{"formula": "Ge (approximate)", "source": "measured", "linear thermal expansion coefficient [10⁻⁶/K]": 5.8}
{"formula": "Pu (273 to 373 K)", "source": "measured", "linear thermal expansion coefficient [10⁻⁶/K]": 54}
{"formula": "Cs0.7V0.1Al0.8Si2.1O6 (pollucite, 303 to 423 K)", "source": "measured", "linear thermal expansion coefficient [10⁻⁶/K]": -0.9}
{"formula": "Ni (polycrystal, fcc, 99.97% min purity commercial nickel, 294 to 811 K)", "source": "measured", "linear thermal expansion coefficient [10⁻⁶/K]": 15.5}
{"formula": "Te (trigonal, in the basal plane, 298 to 701 K)", "source": "measured", "linear thermal expansion coefficient [10⁻⁶/K]": 32}
{"formula": "Cu3Sn (ε, orthorhombic)", "source": "measured", "linear thermal expansion coefficient [10⁻⁶/K]": 19}
{"formula": "Cr2O3 (823 K)", "source": "measured", "linear thermal expansion coefficient [10⁻⁶/K]": 7.3}
{"formula": "Nb (Im-3m, bcc, 773 K)", "source": "measured", "linear thermal expansion coefficient [10⁻⁶/K]": 7.63}
{"formula": "Al2O3 (ceramic, sintered, 98.8% purity, 293 to 1273 K)", "source": "measured", "linear thermal expansion coefficient [10⁻⁶/K]": 8.6}
{"formula": "Mn (complex cubic)", "source": "measured", "linear thermal expansion coefficient [10⁻⁶/K]": 21.6}
{"formula": "Y2O3", "source": "measured", "linear thermal expansion coefficient [10⁻⁶/K]": 8}
{"formula": "Mg (99+% purity, 293 K)", "source": "measured", "linear thermal expansion coefficient [10⁻⁶/K]": 25.2}
{"formula": "Ru (in the basal plane, 723 K)", "source": "measured", "linear thermal expansion coefficient [10⁻⁶/K]": 7.2}
{"formula": "Be2SiO4 (phenacite, 298 to 773 K)", "source": "measured", "linear thermal expansion coefficient [10⁻⁶/K]": 5.68}
{"formula": "CaF2 (fluorite, 273 K)", "source": "measured", "linear thermal expansion coefficient [10⁻⁶/K]": 17.96}
{"formula": "Pu (P21/m, α, mean linear coefficient, 298 K)", "source": "measured", "linear thermal expansion coefficient [10⁻⁶/K]": 50.8}
{"formula": "BP (300 K)", "source": "measured", "linear thermal expansion coefficient [10⁻⁶/K]": 3.6}
{"formula": "Ho (P63/mmc, hcp, in the basal plane)", "source": "measured", "linear thermal expansion coefficient [10⁻⁶/K]": 4.9}
{"formula": "Co (hexagonal, along c, 298 K)", "source": "measured", "linear thermal expansion coefficient [10⁻⁶/K]": 15.3}
{"formula": "Na (298 K)", "source": "measured", "linear thermal expansion coefficient [10⁻⁶/K]": 70.8}
{"formula": "Cr2GeC (211 MAX phase, along a)", "source": "measured", "linear thermal expansion coefficient [10⁻⁶/K]": 12.3}
{"formula": "Mg2Al4Si5O18 (cordierite, 293 to 1273 K)", "source": "measured", "linear thermal expansion coefficient [10⁻⁶/K]": 2.5}
{"formula": "Al2O3 (ceramic, 99% Al2O3 seal grade, density 3792 kg/m3)", "source": "measured", "linear thermal expansion coefficient [10⁻⁶/K]": 7.74}
{"formula": "Ir (293 K)", "source": "measured", "linear thermal expansion coefficient [10⁻⁶/K]": 6.49}